By experiment, one obtains for Au0.572Ag0.378Pt0.05 (solidus) a melting point of 1050 °C. By experiment, one obtains for XeF2(IF5) a melting point of 102 °C. By experiment, one obtains for S (rhombic) a melting point of 114 °C. Measurements on (SiCl4)(AsCl3) yield a melting point of -30 °C. Measurements on Tl4SnSe4 (congruent) yield a melting point of 445 °C. By experiment, one obtains for Pt0.826Rh0.174 a melting point of 1850 °C. Measurements on TiO (cubic) yield a melting point of 1750 °C. By experiment, one obtains for Mo2C (β, congruent) a melting point of 2520 °C.